For UAgCu4, the band gap is zero.

Take the band gap of AgPbBiSe3 to be approximately 0.48 eV.